Reported measurements

| compound | refractive index, measured |
|---|---|
| Al2O3 (γ) | 1.736 |
| Na3AlF6 (at 589 nm, α, cryolite, greatest principal value) | 1.3396 |
| LiAlSi2O6(H2O) (P21/m, at 589 nm, bikitaite, least principal value) | 1.51 |
| InSb (at 632.8 nm) | 4.25 |
| BaAl3(PO4)(PO3OH)(OH)6 (at 589 nm, gorceixite, natural mineral, optically uniaxial, along c) | 1.625 |
| Si (amorphous, film, at 2480 nm, microwave PECVD film) | 3.35 |
| Co3(AsO4)2(H2O)8 (at 589 nm, erythrite, greatest principal value) | 1.699 |
| Y2O3 (film, at 1500 nm, indicative, varies with preparation) | 1.773 |
| CaMg(B3O3(OH)5)2(H2O)6 (C2/c, at 589 nm, inderborite, least principal value) | 1.483 |
| CaSO4 (at 589 nm, β-anhydrite III, least principal value) | 1.544 |
| GeO2 (at 589 nm, cation coordination 6, mean if anisotropic) | 2.016 |
| InSb (at 124 nm) | 0.74 |
| LiNbO3 (at 633 nm, trigonal, along c) | 2.2 |
| (NH4)2SiF6 (at 656.3 nm, cryptohalite, cubic) | 1.3682 |
| GaAs (F-43m, zincblende, 300 K) | 3.655 |
| BaCO3 (Pnma, at 589 nm, witherite, greatest principal value) | 1.68 |
| H2O (ice) | 1.3091 |
| CdTe (film, at 700 nm, evaporated layer) | 3.18 |
| Al4(SO4)(OH)10(H2O)5 (at 589 nm, felsobanyaite) | 1.518 |
| C (at 687.6 nm, diamond) | 2.4077 |
| MgSiO3 (at 589 nm, enstatite, trace Fe, middle principal value) | 1.669 |
| Mn4Mg(AsO4)2(OH)4(H2O)4 (P21/c, at 589 nm, akrochordite, least principal value) | 1.672 |
| NaBeSi3O7(OH) (at 656 nm, eudidymite, least principal value) | 1.5444 |
| Ca4Al2O6Cl2(H2O)10 (at 589 nm, in the basal plane) | 1.55 |